- TiS2 (α, 298 K): standard entropy (lab-measured) 18.73 cal/(mol K)
- Na2Ti2O5 (298 K): standard entropy (lab-measured) 41.56 cal/(mol K)
- MnCl2 (scacchite, 298 K): standard entropy (lab-measured) 28.26 cal/(mol K)
- BiBr3 (298 K): standard entropy (lab-measured) 43.4 cal/(mol K)